Values from experiment

When Cr1.5Fe0.2 (Pm-3m, at 640 nm, ferchromide) is measured, the reflectance is 61.8 %.

Researchers measured UO2 (at 34100 nm, reststrahlen peak maximum, 298 K) and found that its reflectance is 94 %.

Researchers measured FeS2 (Pa-3, at 700 nm, pyrite, specimen a) and found that its reflectance is 56.5 %.

When CuCo2S4 (carrollite, white light, natural mineral, mean value) is measured, the reflectance is 44 %.

Researchers measured Cu (at 632 nm) and found that its reflectance is 92 %.

When Ag (white light (3050 K source), relative to pyrite 54.5%, 298 K) is measured, the reflectance is 95 %.

When Cu2O (Pn-3m, cuprite, red light) is measured, the reflectance is 21.5 %.

Researchers measured Pb14As6S23 (at 481 nm, jordanite, natural mineral, greatest principal value) and found that its reflectance is 41.9 %.

When KFe3(SO4)2(OH)6 (jarosite, white-light average, not a single wavelength) is measured, the reflectance is 7 %.

When MnO(OH) (at 700 nm, manganite, minimum) is measured, the reflectance is 16 %.

Researchers measured PbHgCu3BiSe5 (at 400 nm, petrovicite, R1, polished section) and found that its reflectance is 44 %.

Researchers measured FeAsS (arsenopyrite, visible light) and found that its reflectance is 53 %.

When Rh (at 500 nm) is measured, the reflectance is 76 %.

When Fe9S10 (at 546 nm, pyrrhotite, hexagonal, along c) is measured, the reflectance is 39.2 %.

When V2O3 (R-3c, at 546 nm, karelianite, corundum type, natural mineral with about 4% Fe2O3) is measured, the reflectance is 16.9 %.

When FeO(OH) (Cmc21, at 589 nm, lepidocrocite, γ, minimum over polarisation) is measured, the reflectance is 10.7 %.

When Cu (at 1240 nm, 298 K) is measured, the reflectance is 97.6 %.

When Rh (film, at 550 nm, evaporated mirror, before heat treatment in air) is measured, the reflectance is 78.2 %.

Researchers measured Ag4SeS (at 590 nm, aguilarite, orthorhombic, read from measured dispersion curve) and found that its reflectance is 33.5 %.

Researchers measured CuCo2S4 (at 546 nm, carrollite) and found that its reflectance is 45 %.

When Ag (film, at 200 nm) is measured, the reflectance is 25.3 %.

Researchers measured Si (amorphous, at 500 nm, typical value, 298 K) and found that its reflectance is 48 %.

Researchers measured CuAuTe4 (at 400 nm, kostovite, R2, higher-reflectance polarisation) and found that its reflectance is 54 %.

Researchers measured AgFe2S3 (Pmmn, at 400 nm, argentopyrite, R2, higher reflectance of anisotropic section) and found that its reflectance is 29.1 %.

Researchers measured Pb3As4S9 (P-1, at 580 nm, baumhauerite, R1, polarised, anisotropic section) and found that its reflectance is 34.5 %.

Researchers measured W (at 1000 nm) and found that its reflectance is 58 %.

Researchers measured Ag3AsS3 (R3c, at 400 nm, proustite, R1, lower of two polarisations) and found that its reflectance is 36.9 %.

When MnO(OH) (at 580 nm, manganite, least principal value) is measured, the reflectance is 14.7 %.

Researchers measured SiC (at 589 nm) and found that its reflectance is 20.2 %.

Researchers measured Ag (film, at 301 nm) and found that its reflectance is 16.3 %.

When Ni (at 650 nm, mirror-like surface, 298 K) is measured, the reflectance is 65.9 %.

When MnO (manganosite, in air) is measured, the reflectance is 14.4 %.